Measured properties

BaSi2O5 (sanbornite (β), synthetic) | experimental | unit cell a = 7.692 Å, b = 13.525 Å, c = 4.634 Å